composition	piezoelectric coefficient d24 (measured) [pC/N]
Ba2NaNb5O15 (293 K)	45